Laboratory data

Experiments find that BaThO3 (perovskite, cubic perovskite cell) has a unit cell of a = 4.49 Å.

Experiment gives Ca2SiO4 (P-3m1, powder, α, 1773 K) a unit cell of a = 5.527 Å.

Experiments find that (Y0.96Tb0.01Eu0.03)2O3 (film, cubic, approximate, [111]-oriented film on quartz) has a unit cell of a = 10.664 Å.

Experiment gives GaAsO4 (trigonal, quartz form, 293 K) a unit cell of a = 4.993 Å, c = 11.366 Å.

Experiments find that (ZrO2)0.85(Y2O3)0.15 (cubic fluorite) has a unit cell of a = 5.157 Å.

Experiment gives Cu2Mg (Fd-3m, MgCu2 type) a unit cell of a = 7.044 Å.

Experiment gives MgGa1.2Fe0.8O4 (Fd-3m, polycrystal, spinel, quenched) a unit cell of a = 8.302 Å.

Experiment gives CuBiS2 (emplectite) a unit cell of a = 6.13 Å, b = 14.51 Å, c = 3.89 Å.

Experiments find that K3Na(SO4)2 (glaserite) has a unit cell of a = 5.68 Å, c = 7.309 Å.

Experiments find that YB66 has a unit cell of a = 23.44 Å.

Experiment gives Nb3Sn (cubic, 293 K) a unit cell of a = 5.291 Å.

Experiment gives CsIO4 (H0_4) a unit cell of a = 5.864 Å, b = 6.034 Å, c = 14.386 Å.

Experiments find that Al(NO3)3(H2O)9 has a unit cell of b = 9.607 Å, c = 10.907 Å.

Experiments find that Tb6FeSb2 (powder, Fe2P type) has a unit cell of a = 8.193 Å, c = 4.175 Å.

Experiment gives CaIrO3 (post-perovskite) a unit cell of a = 3.145 Å, b = 9.857 Å, c = 7.296 Å.

Experiments find that TmFe4B (P6/mmm, CeCo4B type, 298 K) has a unit cell of c = 6.97 Å.